Na6Si3S8O has an energy gap of 3.57 eV. How wide is the energy gap in K2Na2Sn3S8? It's around 2.38 eV.